composition & method & Néel temperature [K] \\
\hline
Tb (P63/mmc, hcp, helimagnetic to paramagnetic) & experiment & 230 \\